Values from experiment

| formula | pressure derivative of the bulk modulus, experimental |
|---|---|
| AlN (P63mc, wurtzite) | 5.2 |